Q: What thermal conductivity has been measured for SiC (P63mc, 6H)?
A: 3.8 W/(cm K).